Some typical values of the bandgap are 0.4 eV for RhAsSb and 1.0 eV for MnSb2S4.